Experiment gives EuB6 (from elastic constants, 200 K) a bulk modulus of 167 GPa.
Experiment gives Fe3C (cementite, ferromagnetic state, isothermal, 300 K) a bulk modulus of 175 GPa.
Experiment gives MnO (polycrystal, 298 K) a bulk modulus of 154 GPa.
Experiment gives Mg (from single-crystal elastic constants) a bulk modulus of 35 GPa.
Experiments find that SiO2 (stishovite, isothermal) has a bulk modulus of 300 GPa.
Experiment gives PbTe (Fm-3m, NaCl type, second-order Birch-Murnaghan fit, K' fixed at 4, 295 K) a bulk modulus of 46 GPa.
Experiments find that KCl has a bulk modulus of 17 GPa.
Experiment gives FeS2 (pyrite, derived from measured single-crystal elastic constants) a bulk modulus of 143 GPa.
Experiment gives Fe (isothermal, 300 K) a bulk modulus of 168 GPa.
Experiments find that RbBr (Fm-3m, rocksalt, low-temperature limit) has a bulk modulus of 16 GPa.
Experiments find that CaO (Fm-3m, lime, isothermal) has a bulk modulus of 112 GPa.
Experiment gives SrF2 (Fm-3m, fluorite, low-temperature limit) a bulk modulus of 74 GPa.
Experiment gives Co (hexagonal) a bulk modulus of 180 GPa.
Experiment gives CsPbI3 (Pnma, orthorhombic Pnma, 298 K) a bulk modulus of 28 GPa.
Experiment gives Pa (I4/mmm, Pa-I, body-centered tetragonal, isothermal, Birch-Murnaghan fit, 298 K) a bulk modulus of 118 GPa.
Experiments find that Mg1.826Fe0.162SiO4 (olivine, adiabatic, 298 K) has a bulk modulus of 128 GPa.
Experiments find that Ag (from single-crystal elastic constants, 298 K) has a bulk modulus of 104 GPa.
Experiments find that Mg2SiO4 (wadsleyite (β), adiabatic, 298 K) has a bulk modulus of 174 GPa.
Experiments find that CaCO3 (R-3c, calcite, adiabatic, Hill average from measured single-crystal stiffnesses, 298 K) has a bulk modulus of 77 GPa.
Experiment gives AgF (6-coordinate) a bulk modulus of 61 GPa.
Experiments find that MgSiO3 (Pnma, perovskite, adiabatic, 298 K) has a bulk modulus of 246 GPa.
Experiment gives Fe3N1.08 (ε) a bulk modulus of 172 GPa.
Experiment gives PbTe (Fm-3m, NaCl type, isothermal, second-order Birch-Murnaghan fit, K'=4 fixed, 296 K) a bulk modulus of 46 GPa.
Experiment gives SiO2 (quartz, 298 K) a bulk modulus of 38 GPa.
Experiment gives GaSb (amorphous) a bulk modulus of 35 GPa.
Experiment gives Mg2SiO4 (wadsleyite, adiabatic, anhydrous) a bulk modulus of 174 GPa.
Experiments find that Al2O3 (ceramic, high purity) has a bulk modulus of 257 GPa.
Experiments find that Al2SiO5 (Pnnm, andalusite, Voigt average of single-crystal stiffnesses) has a bulk modulus of 166 GPa.
Experiment gives Al (polycrystal, 300 K) a bulk modulus of 78 GPa.
Experiments find that Nb has a bulk modulus of 170 GPa.
Experiment gives SmTe (Fm-3m, cubic) a bulk modulus of 40 GPa.
Experiments find that Fe0.98O (Fm-3m, rock-salt (B1), isothermal, pressure derivative fixed at 4, 298 K) has a bulk modulus of 144 GPa.